Experimental results

- AgF (8-coordinate, high-pressure phase): bulk modulus (measured) 110 GPa
- Au (298 K): bulk modulus (measured) 160 GPa
- Au (298 K): bulk modulus (measured) 169 GPa
- Mg2SiO4 (Fd-3m, ringwoodite, isothermal, 300 K): bulk modulus (measured) 183 GPa
- NaCl: bulk modulus (measured) 23 GPa
- Al: bulk modulus (measured) 79 GPa
- NH4Cl (solid, from single-crystal elastic constants, cubic, 298 K): bulk modulus (measured) 19.1 GPa
- AgBr (Fm-3m, rock salt, adiabatic, 298 K): bulk modulus (measured) 40.6 GPa
- Er (isothermal, 298 K): bulk modulus (measured) 41.1 GPa
- Fe2SiO4 (Fd-3m, spinel): bulk modulus (measured) 197 GPa
- Ge: bulk modulus (measured) 76.8 GPa
- TlCl: bulk modulus (measured) 23.5 GPa
- Ti2AlN: bulk modulus (measured) 169 GPa
- Na (Im-3m, bcc, annealed, 298 K): bulk modulus (measured) 6.967 GPa
- Ca5(PO4)3F (fluorapatite): bulk modulus (measured) 86.5 GPa
- Fe2SiO4 (Pnma, fayalite, isothermal, 298 K): bulk modulus (measured) 135.1 GPa